Experimental results

Measurements on GaAs (intrinsic) yield a band gap of 1.4 eV.